Measured properties

- (NH4)2SO4 (Pna21, ferroelectric, N(2)-H(8), low temperature, for N-H): bond length (experimental) 1 Å
- Rb2NaFeF6 (Fm-3m, elpasolite, for Fe-F): bond length (experimental) 1.9 Å
- Sr(Fe0.5Ti0.5)O2.877 (Pm-3m, cubic perovskite, for Sr-O): bond length (experimental) 2.8 Å
- CoSb3 (skutterudite, longer side of Sb4 rectangle, for Sb-Sb): bond length (experimental) 3 Å
- GdAs (Fm-3m, NaCl type (B1), for Gd-As): bond length (experimental) 2.9 Å
- Th(NO3)4(H2O)5 (N-O(1), metal-coordinated oxygen of one nitrate, for N-O): bond length (experimental) 1.3 Å
- Nb3TeCl7 (P-3m1, within Nb3 cluster, for Nb-Nb): bond length (experimental) 2.9 Å
- SbPO4 (monoclinic, shortest Sb-O distance, for Sb-O): bond length (experimental) 2 Å
- Cu2O (Pn-3m, cuprite, for Cu-O): bond length (experimental) 1.8 Å
- Ba2BiInSe5 (Cmc21, for Bi-Se, 293 K): bond length (experimental) 2.7 Å
- NaNH4SeO4(H2O)2 (II, Na(I)-O12, for Na-O, 148 K): bond length (experimental) 2.4 Å
- Mg0.09Mn0.93Ca0.98SiO4 (Pnma, olivine, mean Si-O distance, for Si-O, 297 K): bond length (experimental) 1.6 Å
- BiOF (P4/nmm, PbFCl type, for Bi-F): bond length (experimental) 2.8 Å
- NH4HgCl3(H2O) (for Hg-Cl): bond length (experimental) 2.4 Å
- Gd18Co82 (amorphous, sputtered, for Gd-Co): bond length (experimental) 3 Å
- LiCl (solid compared with melt, probably near melting point, for Li-Cl): bond length (experimental) 2.7 Å